Reported measurements

compound, source, activation energy of diffusion [eV]
"Cr2O3 (polycrystal, for O, 1373 to 1723 K)", measured, 4.38
"NaBr (for Na, 773 to 953 K)", measured, 1.53
"AgCl (for Cl, 573 to 723 K)", measured, 1.57
"AgI (α, for Li)", measured, 0.1982